Experimental results

Experiment gives Co (for H, 278 to 332 K) an activation energy of diffusion of 23.3 kJ/mol.
Experiment gives Mg (hcp, self-diffusion, for Mg) an activation energy of diffusion of 135 kJ/mol.